For Ca2GdSbO6, Eg = 4.7 eV. The accepted value for the band gap of dicalcium stannate is approximately 5.05 eV.